Measurements on ZnIn2S4 (powder, direct Tauc plot, sample DI-120 prepared at 120 C, diffuse reflectance) yield an optical gap of 2.5 eV.